When WF6 is measured, the melting point is 0.5 °C.

Researchers measured W5Si3 (incongruent (peritectic)) and found that its melting point is 2370 °C.